composition, source, electron affinity [kJ/mol]
CdS (300 K), experimental, 432